compound, source, Debye temperature [K]
Cd, experimental, 210
"Ag (effective bulk value, high-energy LEED limit, diffraction)", experimental, 225